Measured properties

Researchers measured ZnS (F-43m, sphalerite, mineral specific gravity) and found that its density is 4 g/cm³.
When SiO2 (cristobalite (tetragonal)) is measured, the density is 2.32 g/cm³.
When Cu0.706Zn0.294 (70Cu-30Zn brass) is measured, the density is 8.53 g/cm³.
When Ca2FeAl2(SiO4)(Si2O7)O(OH) (P21/m, epidote) is measured, the density is 3.4 g/cm³.
Researchers measured SrC2 and found that its density is 3.2 g/cm³.
When Na2CO3(H2O)10 (given as specific gravity) is measured, the density is 1.46 g/cm³.
When CaMgSi2O6 (C2/c, pyroxene (diopside)) is measured, the density is 3.29 g/cm³.
When N2 (solid, 60 K) is measured, the density is 0.949 g/cm³.
Researchers measured KAl3Si3O10(OH)2 (muscovite, from specific gravity) and found that its density is 2.7 g/cm³.
Researchers measured NaAlSi3O8 (P-1, low-albite) and found that its density is 2.6 g/cm³.
When PdBe5 is measured, the density is 4.67 g/cm³.
Researchers measured PbO (Pbcm, orthorhombic) and found that its density is 9.641 g/cm³.
Researchers measured In2Sb4O9 (powder) and found that its density is 4.8 g/cm³.
Researchers measured SrVSi2O7 (Cmcm, haradaite) and found that its density is 3.8 g/cm³.
When U(UO2)3(PO4)2(OH)6(H2O)4 (vanmeersscheite) is measured, the density is 4.67 g/cm³.
When PbF2 (orthorhombic) is measured, the density is 8.445 g/cm³.